Laboratory data

By experiment, one obtains for BaFe12O19 (hexaferrite, 12k site, relative to alpha-Fe, for Fe, 80 K) an isomer shift of 0.35 mm/s.